Measured properties

formula, source, standard entropy [cal/(mol K)]
TaCl4, experimental, 46
"B2O3 (amorphous, 298.15 K)", experimental, 19.03
"MnCl2 (R-3m, scacchite, 298.15 K)", experimental, 28.26
"NaAlSiO4 (nepheline, 298 K)", experimental, 29.1
"MgO (periclase, macrocrystalline, 298 K)", experimental, 6.44
"KNO2 (rhombic, 298 K)", experimental, 36.35
"TiCl3 (R-3, BiI3 type, 298 K)", experimental, 33.4
As2O5(H2O)4 (298 K), experimental, 62.6
"KAlSi3O8 (high sanidine, 298 K)", experimental, 56.94
MoCl4 (298 K), experimental, 44.7
Hg2Cl2 (298 K), experimental, 47
CaHPO4 (298 K), experimental, 25
"VC (nonstoichiometric compound, 298 K)", experimental, 6.77
Cs2O (298 K), experimental, 35.1
"TiN (Fm-3m, NaCl type, 298 K)", experimental, 7.24
NaCl (298 K), experimental, 17.3